According to lab measurements, Ni9As3O16 (aerugite, synthetic) has a density of 5.85 g/cm³. According to lab measurements, AgCl (Fm-3m) has a density of 5.56 g/cm³. In the laboratory, GeBi4Te7 (trigonal, calculated from lattice parameters) shows a density of 7.638 g/cm³. In the laboratory, U3O8 (orthorhombic) shows a density of 8.4 g/cm³. According to lab measurements, YC2 has a density of 4.58 g/cm³. According to lab measurements, K2S6 has a density of 2.287 g/cm³. According to lab measurements, Ce(SO4)2 (orthorhombic) has a density of 3.79 g/cm³. In the laboratory, NH2SO3H (Pbca) shows a density of 2.12 g/cm³. In the laboratory, SmSI (R-3m, rhombohedral) shows a density of 5.25 g/cm³. According to lab measurements, As2Se3 (amorphous, 298 K) has a density of 4.58 g/cm³. In the laboratory, RbCl (181 K) shows a density of 2.8346 g/cm³. According to lab measurements, Xe2F3AsF6 has a density of 3.62 g/cm³.